By experiment, one obtains for Pb2CuCl2(OH)4 (diaboleite) a density of 5.48 g/cm³.
By experiment, one obtains for Zr4Al3 (theoretical density) a density of 5.3 g/cm³.
By experiment, one obtains for NpCl3 a density of 5.58 g/cm³.
By experiment, one obtains for (NH4)2Cr2O7 (C2/c) a density of 2.155 g/cm³.
Measurements on CaO (Fm-3m, lime, 298 K) yield a density of 3.346 g/cm³.
Measurements on NCl3 (Pnma) yield a density of 2.05 g/cm³.
Measurements on CuFeS2 (I-42d, chalcopyrite, specific gravity) yield a density of 4.2 g/cm³.
By experiment, one obtains for SbF3 (298 K) a density of 4.4 g/cm³.
By experiment, one obtains for (NH4)6Th(SO4)5(H2O)3 a density of 2.283 g/cm³.
Measurements on ZnS (F-43m, sphalerite) yield a density of 4.1 g/cm³.
Measurements on Al4(PO4)3(OH)3(H2O)9 (vantasselite, calculated from cell) yield a density of 2.312 g/cm³.
Measurements on Mn2O3 (Ia-3, bixbyite, mineral, cubic form stabilised by trace Fe) yield a density of 5.02 g/cm³.
Measurements on CdLu2S4 (Fd-3m, spinel, calculated from lattice parameters) yield a density of 5.91 g/cm³.
By experiment, one obtains for AlN (P63mc, wurtzite, 300 K) a density of 3.26 g/cm³.
Measurements on PaF4 (298 K) yield a density of 6.38 g/cm³.
Measurements on CuS (covellite, specific gravity) yield a density of 4.7 g/cm³.
By experiment, one obtains for Lu (298 K) a density of 9.841 g/cm³.
By experiment, one obtains for CsCdBr3 (P63/mmc, hexagonal) a density of 4.77 g/cm³.
Measurements on CuBr (F-43m, sphalerite, shock-synthesized, metastable contracted cell) yield a density of 5.26 g/cm³.
By experiment, one obtains for TlNO3 (γ, orthorhombic, 295 K) a density of 5.556 g/cm³.
By experiment, one obtains for Na2SO4(H2O)10 (P21/c, mirabilite) a density of 1.48 g/cm³.
By experiment, one obtains for (NH4)2SeS2O6 (P21/c, monoclinic) a density of 2.19 g/cm³.
By experiment, one obtains for MnSi (P213, FeSi type) a density of 5.9 g/cm³.
By experiment, one obtains for NiS2 (Pa-3, vaesite) a density of 4.45 g/cm³.